Measured properties

## Cu2Mn3O8 (monoclinic)
Experimental results
unit cell: a = 9.7 Å, b = 5.63 Å, c = 4.91 Å

## Ag2Te (high-temperature, fcc, 523 K)
Experimental results
unit cell: a = 6.58 Å

## H2.1Cs1.1Al3.2Si44.8O96 (Im-3m, powder, zeolite rho, hydrogen largely deuterium)
Experimental results
unit cell: a = 14.85 Å

## Np (P4212, β, tetragonal)
Experimental results
unit cell: a = 4.9 Å

## Fe(H2O)6SiF6 (S6_1)
Experimental results
unit cell: a = 9.64 Å, c = 9.7 Å

## CeMnB4 (298 K)
Experimental results
unit cell: a = 5.98 Å, b = 11.53 Å, c = 3.57 Å

## As4S (duranusite)
Experimental results
unit cell: a = 3.58 Å, b = 6.76 Å, c = 10.07 Å

## Pb6Bi2S9 (heyrovskyite)
Experimental results
unit cell: b = 31.39 Å